Reported measurements

CaFeAsH (orthorhombic) | measured | magnetic order antiferromagnetic
Bi0.7Pb0.3Fe0.45Cr0.25Ti0.3O3 (rhombohedral perovskite) | measured | magnetic order ferrimagnetic
Fe3Pt (Pm-3m, Cu3Au type, ordered state) | measured | magnetic order ferromagnetic
Ti0.987Co0.013O2 (I41/amd, film, anatase, oxygen-deficient, sputtered film, hysteresis at room temperature) | measured | magnetic order ferromagnetic
Fe3B | measured | magnetic order ferromagnetic
GdBrH | measured | magnetic order antiferromagnetic
Mn5Si3 (P63/mcm, hexagonal) | measured | magnetic order antiferromagnetic
Cu2MnSb (Heusler) | measured | magnetic order antiferromagnetic